Experimental results

CsGa(H1.5AsO4)2(H2AsO4) (monoclinic) by measurement -> monoclinic angle β 93.31 °
NpF4 (monoclinic) by measurement -> monoclinic angle β 126.4 °
La2SiWO8 by measurement -> monoclinic angle β 90.5 °
TeCl4 (monoclinic) by measurement -> monoclinic angle β 117 °
Fe2(SO4)3(H2O)7 (kornelite) by measurement -> monoclinic angle β 96.8 °
Na2Mg3Al2(OH)2(Si4O11)2 (glaucophane, acute axial angle, supplement of obtuse beta) by measurement -> monoclinic angle β 77 °
SnPS2.86Se0.14 (monoclinic) by measurement -> monoclinic angle β 91.16 °
Sc2Tb3S7 (monoclinic Y5S7 type) by measurement -> monoclinic angle β 104.8 °
Fe7S8 (monoclinic pyrrhotite) by measurement -> monoclinic angle β 118 °
Na2Ta2O5F2 (β) by measurement -> monoclinic angle β 108.97 °
(UO2)2CO3(OH)2(H2O)4 (oswaldpeetersite) by measurement -> monoclinic angle β 103.62 °
KLuP2O7 (NaFeP2O7 (I) type) by measurement -> monoclinic angle β 106.65 °